{"formula": "Cu (enthalpy of sublimation)", "source": "experimental", "cohesive energy [kcal/mol]": 81.5}
{"formula": "Ir (sublimation enthalpy at 298 K, 298 K)", "source": "experimental", "cohesive energy [kcal/mol]": 165}
{"formula": "Cu (standard enthalpy of formation of gaseous atoms)", "source": "experimental", "cohesive energy [kcal/mol]": 81}
{"formula": "In (enthalpy of atomization)", "source": "experimental", "cohesive energy [kcal/mol]": 58}